For SrMg3SiN4, $E_g$ = 3.9 eV.

CaGaSi has a forbidden gap of 0 eV. It is a metal.